formula, source, diffusion prefactor D0 [cm²/s]
"Ni (polycrystal, for Cr, 1223 to 1473 K)", measured, 8.51
"Ag (for Fe, 1053 to 1213 K)", measured, 1.9